Measured properties

By experiment, one obtains for SiO2 (amorphous, fused silica, bulk) a thermal conductivity of 1.4 W/(m K).

Measurements on B4C (ceramic, mean) yield a thermal conductivity of 27.7 W/(m K).

Measurements on H2O (hexagonal ice, along c, 273 K) yield a thermal conductivity of 2.3 W/(m K).

Measurements on HfH1.72 (delta, bulk, from measured thermal diffusivity and heat capacity; same value stated for H/Hf 1.62 to 1.72, 298 K) yield a thermal conductivity of 23 W/(m K).

By experiment, one obtains for AlN (ceramic, sintered with 5% Y2O3 + 1.0% C, yttrium aluminate second phase) a thermal conductivity of 209 W/(m K).

By experiment, one obtains for AlN (ceramic, highest value reported for sintered polycrystal, 298 K) a thermal conductivity of 260 W/(m K).

By experiment, one obtains for Cu13.5Sb4S12Se (I-43m, tetrahedrite, lattice part, 723 K) a thermal conductivity of 0.25 W/(m K).

By experiment, one obtains for NH4H2PO4 (along c, 315 K) a thermal conductivity of 0.71 W/(m K).

Measurements on BaTiO3 (ceramic, 423 K) yield a thermal conductivity of 2.6 W/(m K).

Measurements on Pb (473 K) yield a thermal conductivity of 31.2 W/(m K).

Measurements on C (Fd-3m, diamond, natural type IIa, mean value, 320 K) yield a thermal conductivity of 1930 W/(m K).

By experiment, one obtains for Fe3O4 (385.6 K) a thermal conductivity of 4.31 W/(m K).